As measured, Cr2(SO4)3 (hexagonal, 298 K) is found to have a density of 3.1 g/cm³.

As measured, Cu(IO3)2 (α, monoclinic) is found to have a density of 5.275 g/cm³.